For ZnGa₆Pb₅S₁₅, E_g = 2.32 eV. SrZnSiSe₄ has a forbidden gap of approximately 1.93 eV. The forbidden gap in CdYb₂S₄ amounts to 2.5 eV. The valence and conduction bands of ytterbium(III) oxide (Yb₂O₃) are separated by around 4.9 eV.